Values from experiment

When BaSi2O5(H2O)3 (krauskopfite) is measured, the monoclinic angle β is 94 °. When Er2Si2O7 (powder, type D (monoclinic)) is measured, the monoclinic angle β is 96 °. Researchers measured Cd2Bi6S11 (pavonite homologue N=2,2,3) and found that its monoclinic angle β is 90 °. Researchers measured KGaGeSe4 (monoclinic) and found that its monoclinic angle β is 97 °.